Reported measurements

[lab-measured] MoS2 (at 700 nm, molybdenite, R1, lower of two polarisations): reflectance = 19.7 %
[lab-measured] Au (film, at 600 nm, fresh vacuum-deposited surface): reflectance = 91.9 %
[lab-measured] Fe2O3 (R-3c, hematite, green light, mean over orientations): reflectance = 26 %
[lab-measured] Au (film, at 3000 nm, evaporated): reflectance = 98.3 %